[measured] CaAl2Si2O8(H2O)4.5 (at 589 nm, gismondine, middle principal value): refractive index = 1.5
[measured] Cu3(OH)2(CO3)2 (P21/c, at 589 nm, azurite, middle principal value): refractive index = 1.8
[measured] Pb5(VO4)3Cl (P63/m, at 589 nm, vanadinite, along c): refractive index = 2.4
[measured] InP (at 399.9 nm, 245 K): refractive index = 4.3
[measured] MgSO4(H2O) (at 589 nm, kieserite, least principal value): refractive index = 1.5
[measured] K2Al12O19 (at 589 nm, β-alumina, along c): refractive index = 1.6
[measured] LiF (at 540 nm): refractive index = 1.4
[measured] Y3Al5O12 (ceramic, at 581 nm, 1.0 at% Nd-doped, transparent ceramic): refractive index = 1.8
[measured] SbNbO4 (at 589 nm, stibiocolumbite, least principal value): refractive index = 2.4
[measured] (CeO2)4(SO3)3(H2O)12 (at 589 nm, least principal value): refractive index = 1.6
[measured] C (Fd-3m, at 590 nm, diamond, natural diamond): refractive index = 2.4
[measured] LaBGeO5 (at 632.8 nm, undoped, along c, 296 K): refractive index = 1.9
[measured] LiYF4 (high-frequency electronic limit, n infinity, along c): refractive index = 1.5
[measured] Na2Cu(CO3)2(H2O)3 (at 589 nm, chalconatronite, least principal value): refractive index = 1.5
[measured] SnO2 (at 589 nm, cassiterite, greatest principal value): refractive index = 2.1
[measured] InP (near band-gap wavelength): refractive index = 3.4
[measured] KIO4 (at 589 nm, in the basal plane, 298 K): refractive index = 1.6
[measured] CaB2Si2O8 (at 583 nm, danburite, least principal value): refractive index = 1.6
[measured] Si (at 299792 nm, at 1 THz, float-zone, high resistivity): refractive index = 3.4
[measured] SiO2 (amorphous, film, at 9302 nm, chemically deposited layer): refractive index = 2.1
[measured] BaSO4 (at 550 nm, baryte, mean index): refractive index = 1.6
[measured] Al2O3 (at 667.8 nm, ruby, Cr-doped (ruby), in the basal plane, 295 K): refractive index = 1.8
[measured] Li (at 1181 nm): refractive index = 0.45
[measured] NaTh2(PO4)3 (Cc, white light, greatest principal value, 297 K): refractive index = 1.7